Measured properties

InSe (film, n-type, flash evaporated at 433 K, annealed, optimum value, approximate, Hall) was studied experimentally, and its electron mobility equals 50 cm²/(V s). As measured, In0.53Ga0.47As (pure material, phonon-limited, 300 K) is found to have an electron mobility of 11000 cm²/(V s).